Reported measurements

| composition | heat capacity [cal/(mol K)], experimental |
|---|---|
| ZnCl2 (298.15 K) | 17 |